For CsMgI₃, Eg = 4.8 eV. Another example is Ag₃SI (β), with a band gap of 1.11 eV.